## PtF4(SeF4)2 (powder, hexagonal cell)
Experimental results
unit cell: a = 15.74 Å, c = 4.93 Å

## BaEr2Se4 (CaFe2O4 type)
Experimental results
unit cell: a = 12.69 Å, b = 14.99 Å, c = 4.18 Å

## Co11Ga3La6 (I4/mcm)
Experimental results
unit cell: a = 8.166 Å, c = 23.132 Å

## BaAl2Si2O8 (P6/mmm, hexagonal high-temperature celsian)
Experimental results
unit cell: a = 5.25 Å, c = 7.84 Å

## Cs3CoCl5 (K3_1)
Experimental results
unit cell: a = 9.2 Å, c = 14.5 Å

## Na9Al9Si15O48 (Pm-3m, powder, zeolite ZK-4)
Experimental results
unit cell: a = 12.191 Å

## Sr3Cr2UO9 (cubic perovskite-related)
Experimental results
unit cell: a = 8 Å

## CaCO3 (aragonite, 299 K)
Experimental results
unit cell: a = 7.968 Å, b = 5.741 Å, c = 4.959 Å

## Fe3C (cementite, electrolytically extracted from 1.44 wt% C steel, 293 K)
Experimental results
unit cell: a = 4.525 Å, b = 5.089 Å, c = 6.742 Å

## TlSr2Ca2Cu3O9 (Tl-1223, oxygen-deficient, O9-delta)
Experimental results
unit cell: a = 3.814 Å, c = 15.302 Å

## DyCrO3 (orthorhombic)
Experimental results
unit cell: c = 7.552 Å

## La2S3 (α)
Experimental results
unit cell: a = 7.587 Å

## PrCo4B
Experimental results
unit cell: a = 5.114 Å, c = 6.88 Å

## Sr9.402Na0.209(PO4)6B0.996O2 (trigonal)
Experimental results
unit cell: a = 9.734 Å, c = 7.279 Å

## YbSe (Fm-3m, B1)
Experimental results
unit cell: a = 5.933 Å

## TlBa2Ca4Cu5O13 (Tl1245, oxygen-deficient)
Experimental results
unit cell: a = 3.846 Å, c = 22.25 Å

## BaH2 (cotunnite, 298 K)
Experimental results
unit cell: a = 6.792 Å, b = 4.168 Å, c = 7.858 Å

## Tl0.75Pb0.25Sr2Y0.25Ca0.75Cu2O7
Experimental results
unit cell: a = 3.807 Å, c = 12.124 Å

## CaMnBr4(H2O)8
Experimental results
unit cell: a = 9.062 Å, b = 9.582 Å, c = 9.405 Å

## Y2Co7B3 (P6/mmm, 298 K)
Experimental results
unit cell: a = 5.036 Å

## AlAsO4 (hexagonal, prepared at 0.1 GPa and 800 C)
Experimental results
unit cell: a = 5.037 Å, c = 11.226 Å

## Ba0.75Ca0.25TiO3 (P4mm, ceramic, tetragonal perovskite, sintered at 1400 C)
Experimental results
unit cell: a = 3.957 Å, c = 4 Å

## Ca10(PO4)6F0.5Cl1.5 (powder, apatite)
Experimental results
unit cell: a = 9.582 Å, c = 6.827 Å

## Co3(AsO4)2(H2O)8 (erythrite)
Experimental results
unit cell: a = 10.205 Å, b = 13.37 Å, c = 4.74 Å